Measured properties

In the laboratory, UGeO4 (I41/a, scheelite) shows a unit cell of a = 5.084 Å, c = 11.226 Å.
According to lab measurements, LiNi0.5Mn0.5O2 (LiFeO2 structure) has a unit cell of a = 4.137 Å.
According to lab measurements, NaAl11O17 (P63/mmc, beta alumina) has a unit cell of a = 5.58 Å, c = 22.45 Å.
In the laboratory, BaMnAlF7 (BaMnGaF7 type) shows a unit cell of a = 13.653 Å, b = 5.206 Å, c = 14.461 Å.
In the laboratory, LaY2Ni10Mn0.5 (P63/mmc, Ce2Ni7 type) shows a unit cell of a = 5.01 Å, c = 24.31 Å.
According to lab measurements, Fe2Sc (P63/mmc, MgZn2 type, low-temperature phase) has a unit cell of a = 4.977 Å.
In the laboratory, CdTe (hexagonal multilayer polytype) shows a unit cell of a = 4.6 Å, c = 45.1 Å.
According to lab measurements, GdOF (R-3m, rhombohedral, hexagonal axes) has a unit cell of a = 3.869 Å, c = 19.27 Å.